Values from experiment

## LiNbO3 (R3c, congruent composition)
Experimental results
density: 4.7 g/cm³

## PuI3 (Cmcm, orthorhombic, PuBr3 type)
Experimental results
density: 6.9 g/cm³